Cs (extrapolated to atmospheric pressure) | lab-measured | melting point 29.7 °C
K2Mo4O13 | lab-measured | melting point 559 °C
Ba9Al2F24 | lab-measured | melting point 900 °C
EuI2 | lab-measured | melting point 580 °C